{"formula": "MnGeO3 (R-3, ilmenite, fit below 300 K)", "source": "measured", "Curie-Weiss temperature [K]": -310}
{"formula": "TbCo3B2", "source": "measured", "Curie-Weiss temperature [K]": 40}